Cs2TeI6 is a semiconductor with a bandgap of 1.5 eV.

Another example is SnSe0.8Te0.2, with a bandgap of approximately 0.6 eV.